Experimental results

Experiments find that Nb2O5 (high temperature form, 298 K) has a formation enthalpy of -454 kcal/mol.
Experiment gives V3Si (298 K) a formation enthalpy of -36.9 kcal/mol.
Experiments find that Sc2O3 (298 K) has a formation enthalpy of -455.4 kcal/mol.
Experiment gives PbF4 (298 K) a formation enthalpy of -222.3 kcal/mol.
Experiment gives BaH2 (298 K) a formation enthalpy of -41 kcal/mol.
Experiment gives MnCO3 (precipitated solid, 291 K) a formation enthalpy of -207.5 kcal/mol.
Experiments find that NaN3 has a formation enthalpy of 5.1 kcal/mol.
Experiments find that Zr5Si3 (Ti5Si3 type, 298 K) has a formation enthalpy of -146.7 kcal/mol.
Experiments find that SrCN2 (298 K) has a formation enthalpy of -72.5 kcal/mol.
Experiments find that PBr5 (298 K) has a formation enthalpy of -60.6 kcal/mol.
Experiments find that ThCl4 (298 K) has a formation enthalpy of -284.5 kcal/mol.
Experiments find that Na2H2P2O7 has a formation enthalpy of -663 kcal/mol.